Reported measurements

compound & method & quadrupole splitting [mm/s] \\
\hline
Li0.5FePS3 (Fe(B) site, reduced iron, for Fe, 298 K) & experiment & 0.52 \\
FeSi2 (α, Fe-deficient, 13-23% of Fe sites vacant, for Fe, 298 K) & experiment & 0.73 \\
Dy1.152Fe4B4 (for Fe, 300 K) & experiment & 0.53 \\
Fe4(OH)8Cl(H2O)1.5 (chloride green rust, Fe2+ site, first of two, for Fe, 78 K) & experiment & 2.9 \\
Y2Fe14B (4e site, for Fe, 298 K) & experiment & 0.28 \\
K3Fe(CN)6 (for Fe, 108 K) & experiment & 0.45 \\
FeIn2S4 (octahedral Fe2+, for Fe, 298 K) & experiment & 3.3 \\
FeSiO3 (pyroxene, Fe2+ at M2, synthetic, for Fe, 298 K) & experiment & 1.9 \\